Pb by measurement -> resistivity 19 μΩ cm